Measured properties

PbTe (fcc, 298 K) | experimental | unit cell a = 6.454 Å
Co (hexagonal, 298 K) | experimental | unit cell a = 2.507 Å, c = 4.07 Å
HAl(UO2)4(PO4)4(H2O)16 (I4/mmm, sabugalite) | experimental | unit cell a = 6.96 Å, c = 19.3 Å
Na4Cs2P6O18(H2O)6 | experimental | unit cell a = 7.653 Å, b = 9.959 Å, c = 8.74 Å
NpSi2 (I41/amd, ThSi2 type) | experimental | unit cell a = 3.97 Å
Ca(Al0.5Nb0.5)O3 (perovskite, monoclinic) | experimental | unit cell a = 3.81 Å, b = 3.8 Å, c = 3.81 Å
Pu2C3 (I-43d, Pu2C3 type) | experimental | unit cell a = 8.145 Å
Zr (Im-3m, BCC, above 862 C) | experimental | unit cell a = 3.609 Å
Nd(BrO3)3(H2O)9 (G2_2 type) | experimental | unit cell a = 11.75 Å, c = 6.77 Å
Na10.90Ca2.10Al3Sb8 (orthorhombic, 200 K) | experimental | unit cell a = 18.969 Å, b = 8.853 Å, c = 7.93 Å
Y0.85Ca0.15SrBaCu2.49Fe0.01(BO3)0.50O5.50 (P4/mmm, powder, tetragonal P4/mmm) | experimental | unit cell a = 3.847 Å, c = 11.245 Å
Li (P63/mmc, α (hcp, Mg type), phase stable below 72 K) | experimental | unit cell a = 3.111 Å
Fe4(AsO4)3(SO4)(OH)(H2O)15 (zykaite) | experimental | unit cell a = 20.85 Å, b = 7.033 Å, c = 36.99 Å
SiC (R3m, 21R) | experimental | unit cell a = 3.079 Å, c = 52.88 Å
Be2SiO4 (S1_3 type) | experimental | unit cell a = 12.46 Å, c = 8.24 Å
CuCrTiSe4 (Fd-3m, spinel) | experimental | unit cell a = 10.45 Å